Measurements on InP (at 4000 nm) yield a refractive index of 3.1. By experiment, one obtains for BaTiO3 (at 633 nm, tetragonal, along c) a refractive index of 2.4. Measurements on MgO (at 1500 nm, Irtran 5 material) yield a refractive index of 1.7. By experiment, one obtains for Na2Fe5Si8O22(OH)2 (C2/m, at 589 nm, riebeckite, least principal value) a refractive index of 1.7. Measurements on SiO2 (amorphous, at 632 nm, 298 K) yield a refractive index of 1.5. Measurements on Zn2SiO4 (R-3, at 589 nm, willemite, in the basal plane) yield a refractive index of 1.7. By experiment, one obtains for Sr(AlO2)2 (at 589 nm, greatest principal value) a refractive index of 1.7. By experiment, one obtains for CaMgSiO4 (at 535 nm, monticellite, middle principal value) a refractive index of 1.7.